Values from experiment

Q: What Young's modulus has been measured for Nb (polycrystal, random orientation)?
A: 103 GPa.

Task: give the experimental result for Si3N4 (ceramic, pressureless sintered, density 3.0 g/cm3, 298 K).
Answer: Young's modulus 280 GPa